Values from experiment

Measurements on NH4H2PO4 (d36 (= d14 = d25)) yield a second-harmonic coefficient of 0.57 pm/V. Measurements on LiClO4(H2O)3 (at 1064 nm, hexagonal, d15, magnitude, sign undetermined) yield a second-harmonic coefficient of 0.25 pm/V. By experiment, one obtains for LiNbO3 (trigonal, d33) a second-harmonic coefficient of -27 pm/V. Measurements on LiNbO3 (d31, MgO-doped) yield a second-harmonic coefficient of -4.69 pm/V. By experiment, one obtains for LiNbO3 (d31, congruent composition) a second-harmonic coefficient of 4.8 pm/V. By experiment, one obtains for KNbO3 (at 1064.2 nm, d32) a second-harmonic coefficient of -13.7 pm/V. By experiment, one obtains for Gd2(MoO4)3 (at 1064 nm, d32) a second-harmonic coefficient of 2.42 pm/V.